Reported measurements

formula	thermal conductivity (measured) [W/(cm K)]
TiO2 (P42/mnm, rutile, along a, 79 K)	0.195